Reported measurements

| formula | diffusion prefactor D0 [cm²/s], measured |
|---|---|
| Al (dilute, for Ni) | 4.4 |
| NiO (for Co, 1273 to 1673 K) | 0.00181 |
| AlSb (for Sb, 843 to 893 K) | 1 |
| Ca2SiO4 (α, for Ca) | 0.02 |